Reported measurements

## Ta (given as specific gravity)
Measured results
density: 16.62 g/cm³